Reported measurements

compound, source, density [g/cm³]
Ca2B5O9Cl(H2O) (hilgardite), measured, 2.71